Laboratory data

- Y0.4Pr0.6Ba2Cu3O7 (orthorhombic, Cu(2)-O(3) bond, for Cu-O): bond length (measured) 2 Å
- Be (to 6 neighbours in same close-packed layer, for Be-Be, 298 K): bond length (measured) 2.3 Å
- CoCl2(H2O)2 (C2/m, for Co-O, 298 K): bond length (measured) 2 Å
- NdNiO3 (Pnma, GdFeO3 type, for Ni-O): bond length (measured) 1.9 Å
- BaS5O6(H2O)2 (triclinic, one terminal S-SO3 bond, for S-S): bond length (measured) 2.1 Å
- Cr (Im-3m, α, bcc, for Cr-Cr): bond length (measured) 2.5 Å
- BaSe(S2O3)2(H2O)2 (Pnma, for S-S): bond length (measured) 2.1 Å
- ZnSe (F-43m, sphalerite (B3), for Zn-Se): bond length (measured) 2.5 Å
- Sr0.33Ca0.67Fe2As2 (I4/mmm, ThCr2Si2 type, for Fe-As, 250 K): bond length (measured) 2.4 Å
- Mg2SiO4 (Pnma, forsterite, Mg(2)-O(2) bond, for Mg-O, 1323 K): bond length (measured) 2.1 Å
- CrO2 (P42/mnm, rutile, two axial bonds of octahedron, for Cr-O): bond length (measured) 1.9 Å
- LiAl(MoO4)2 (P-1, shortest Li-O distance, error about 0.1 A, for Li-O): bond length (measured) 1.9 Å
- (NH4)2CrO4 (chromate ion Cr-O bond, for Cr-O): bond length (measured) 1.7 Å
- K6C60 (powder, bcc, for K-K): bond length (measured) 4.1 Å
- Kr (solid, for Kr-Kr): bond length (measured) 4 Å
- DyPdSb (F-43m, MgAgAs type, for Pd-Sb): bond length (measured) 2.8 Å